Experimental results

By experiment, one obtains for VSi2 a melting point of 1660 °C. By experiment, one obtains for CdSnS3 (incongruent) a melting point of 685 °C.